Measured properties

Zr0.85Ca0.15O1.85 (Fm-3m, fluorite, for O, 973 to 1373 K) | measured | activation energy of diffusion 1.22 eV
Fe (self-diffusion, for Fe, 1033 to 1184 K) | measured | activation energy of diffusion 2.606 eV
Co (α (fcc), for Co) | measured | activation energy of diffusion 2.99 eV
CdTe (effective diffusion coefficient, for Cu) | measured | activation energy of diffusion 0.67 eV
W (for C, 1373 to 3073 K) | measured | activation energy of diffusion 1.9514 eV
Co (for Co, 1273 to 1523 K) | measured | activation energy of diffusion 2.6842 eV
InSb (for Cd) | measured | activation energy of diffusion 1.1 eV
Ni0.67Cr0.33 (fcc, for Cr) | measured | activation energy of diffusion 3.01 eV